Experimental results

composition, source, refractive index
Al2O3 (at 800 nm), experimental, 1.8
"Al (film, at 550 nm)", experimental, 0.8
"Zn4Si2O7(OH)2(H2O) (at 589 nm, hemimorphite (calamine), least principal value, 298 K)", experimental, 1.6
"Hf (at 886 nm, in the basal plane)", experimental, 3.6
"Mg3(AsO4)2(H2O)8 (at 589 nm, greatest principal value)", experimental, 1.6
"Ca2SiO4 (at 589 nm, larnite (β), middle principal value)", experimental, 1.7
"CuSO4(H2O)5 (at 589 nm, chalcanthite, single value)", experimental, 1.5
"AlF3 (amorphous, film, at 550 nm, packing density 0.64 (35 C))", experimental, 1.4
"RbH2PO4 (at 300 nm, tetragonal, along c)", experimental, 1.5
"ZnO (powder, pigment average, visible)", experimental, 2.1
"Be3Al2Si6O18 (P6/mcc, at 589 nm, beryl, natural emerald, Chivor, Colombia, median, in the basal plane)", experimental, 1.6
"Ge2S3 (amorphous, infrared)", experimental, 2.3
"Na8Al6Si6O24Cl2 (at 589 nm, sodalite, mean index)", experimental, 1.5
"SrSO4 (at 589 nm, celestine, middle principal value, 291 K)", experimental, 1.6
Ge (nominal value for infrared window), experimental, 4
"SiO2 (at 589 nm, quartz (amethyst), greatest principal value)", experimental, 1.6
"NH4CoPO4(H2O)6 (at 589 nm, least principal value)", experimental, 1.5
"MgTiO3 (at 589 nm, along c)", experimental, 1.9
"CaAlB3O7 (Cmme, at 589 nm, johachidolite, greatest principal value)", experimental, 1.7
"HfOCl2(H2O)8 (at 589 nm, least principal value)", experimental, 1.5
"GaSb (F-43m, sphalerite)", experimental, 3.7
"Co2SiO4 (Imma, at 589 nm, beta (modified spinel), middle principal value)", experimental, 1.9
"Ca12Al14O32Cl2 (at 589 nm, cubic)", experimental, 1.6
"FeAsO4(H2O)2 (Pbca, at 589 nm, scorodite, middle principal value)", experimental, 1.8